Experimental results

W (at 2500 nm, polished, near-normal incidence (10 deg), in vacuum, 1632 K) was studied experimentally, and its reflectance equals 85 %.
PbS (at 600 nm, galena, polished ore, in air, mean of many measurements) was studied experimentally, and its reflectance equals 40 %.
As measured, Ta (at 400 nm) is found to have a reflectance of 38 %.
Fe3O4 (at 590 nm) was studied experimentally, and its reflectance equals 19 %.
NiAs2 (Pnnm, at 700 nm, rammelsbergite, R2, polished section) was studied experimentally, and its reflectance equals 57 %.
As (at 550 nm, ordinary ray, read from dispersion curve, natural mineral, in the basal plane) was studied experimentally, and its reflectance equals 45 %.
As measured, FeS2 (Pa-3, at 625 nm, pyrite, in air, mean of natural samples) is found to have a reflectance of 54 %.
As measured, AuAgTe4 (at 586 nm, sylvanite, natural mineral, mean over grains and orientations) is found to have a reflectance of 55 %.
Ag (film, at 650 nm, freshly evaporated) was studied experimentally, and its reflectance equals 98 %.
As measured, GeO2 (amorphous, at 10000 nm, vitreous) is found to have a reflectance of 6.4 %.
As measured, Al (at 200 nm, polished surface) is found to have a reflectance of 80 %.
As measured, Pb4FeSb6S14 (P21/c, at 640 nm, jamesonite, R2, maximum for polarised light) is found to have a reflectance of 37 %.
Pt (film, at 400 nm, freshly evaporated mirror coating, 293 K) was studied experimentally, and its reflectance equals 59 %.
As measured, TaSi2 (film, at 644 nm, 298 K) is found to have a reflectance of 33 %.
Al3Mg2 (at 235 nm) was studied experimentally, and its reflectance equals 52 %.
As measured, Ta (at 1000 nm, approximate) is found to have a reflectance of 78 %.
Sb2Te3 (R-3m, at 640 nm, tellurantimony, R2, polished section, natural mineral) was studied experimentally, and its reflectance equals 65 %.
As measured, C (at 546 nm, graphite, approximate, in air, minimum over crystal orientations) is found to have a reflectance of 7 %.
Ni (at 420 nm, derived from optical constants, 298 K) was studied experimentally, and its reflectance equals 54 %.
As measured, NiTe2 (P-3m1, at 640 nm, melonite, R2 of bireflectance pair, polished section) is found to have a reflectance of 63 %.
As measured, PbTe (at 1550 nm) is found to have a reflectance of 53 %.
MoO2 (film, at 10000 nm, CVD from carbonyl, slightly rough surface) was studied experimentally, and its reflectance equals 80 %.
Fe3O4 (magnetite, reflected-light microscopy, crystals in fly ash) was studied experimentally, and its reflectance equals 20 %.
K3Fe10S14 (I4/mmm, at 640 nm, bartonite, R1 polarisation, natural mineral) was studied experimentally, and its reflectance equals 25 %.
Ni (at 187.8 nm) was studied experimentally, and its reflectance equals 32 %.
As measured, Fe5Si3 (P63/mcm, at 546 nm, xifengite) is found to have a reflectance of 44 %.
As measured, Bi2Te3 (R-3m, at 400 nm, tellurobismuthite, R1 of bireflectance pair, polished section) is found to have a reflectance of 59 %.
As measured, Ag0.961Al0.039 (film, at 377 nm, α, 298 K) is found to have a reflectance of 65 %.
CaTiO3 (Pnma, at 650 nm, perovskite, natural mineral) was studied experimentally, and its reflectance equals 16 %.
As measured, InP (at 1239 nm) is found to have a reflectance of 28 %.
As measured, AgBr (at 63000 nm, residual-ray band) is found to have a reflectance of 4.3 %.
Fe (at 600 nm, polished surface, 293 K) was studied experimentally, and its reflectance equals 59 %.